Experimental results

Experiment gives Cs (293 K) a density of 1.878 g/cm³.